NiGe (MnP type) was studied experimentally, and its unit cell equals a = 5.81 Å, b = 5.38 Å, c = 3.427 Å.
CdS (hexagonal) was studied experimentally, and its unit cell equals a = 4.14 Å.
Co2C (Co2N type, orthorhombic) was studied experimentally, and its unit cell equals c = 4.369 Å.
As measured, La (high-temperature phase above 887 °C) is found to have a unit cell of a = 4.26 Å.
As measured, LaNi4.5Mn0.5 (P6/mmm, powder, CaCu5 type, nominal composition) is found to have a unit cell of a = 5.045 Å, c = 4.022 Å.
Cr2N (powder, hexagonal) was studied experimentally, and its unit cell equals a = 2.768 Å.
La2Hf2O7 (Fd-3m, powder, pyrochlore, calcined at 1400 °C) was studied experimentally, and its unit cell equals a = 10.755 Å.
As measured, LiMnPO4 (olivine) is found to have a unit cell of a = 10.44 Å, b = 6.09 Å, c = 4.75 Å.